Values from experiment

compound	hole mobility (experimental) [cm²/(V s)]
GaAs (6e+13 carriers per cm³, high-purity p-type, 77 K)	9700
PbTe (Fm-3m, cubic, 77 K)	21600
Ge (highest experimental value, Hall, 300 K)	2300
UO2 (p-type, product of Hall coefficient and conductivity, Hall, 293 K)	10
ZnO (film, 4e+18 carriers per cm³, p-type, As-doped, sputtered on quartz)	4
ZnO (film, 5.5e+19 carriers per cm³, p-type, N and Zr codoped, on sapphire)	4.4
Ge0.97Mn0.03Te (polycrystal, 1e+21 carriers per cm³, rhombohedral, 298 K)	28.19
ZnGeP2 (1.5e+10 carriers per cm³, chalcopyrite, p-type, undoped, Hall, 300 K)	60